Task: give the experimental result for FeWO4 (P2/c, ferberite).
Answer: density 7.51 g/cm³

Q: What density has been measured for YAlO3 (perovskite, Ce-doped)?
A: 5.35 g/cm³.

Q: What density has been measured for TlBr (Pm-3m, CsCl type)?
A: 7.55 g/cm³.

Task: give the experimental result for Cu(BF4)2(H2O)6 (monoclinic).
Answer: density 2.253 g/cm³

Task: give the experimental result for Bi (298 K).
Answer: density 9.808 g/cm³

Task: give the experimental result for K3Fe(CN)6.
Answer: density 1.849 g/cm³

Task: give the experimental result for Be (polycrystal, fine grain).
Answer: density 1.8 g/cm³

Task: give the experimental result for Cu3AsS4 (298 K).
Answer: density 4.37 g/cm³

Task: give the experimental result for NaF.
Answer: density 2.828 g/cm³

Task: give the experimental result for Ce2(SO4)3(H2O)5 (monoclinic).
Answer: density 3.17 g/cm³

Q: What density has been measured for CrSi2?
A: 4.978 g/cm³.

Task: give the experimental result for Cu (wire, printed as specific gravity).
Answer: density 8.9 g/cm³